Measured properties

formula	heat of fusion (experimental) [kJ/mol]
Cu	13
FeF2	52